Values from experiment

When GdNi5 (P6/mmm, Zn5Ca type) is measured, the unit cell is a = 4.91 Å, c = 3.98 Å.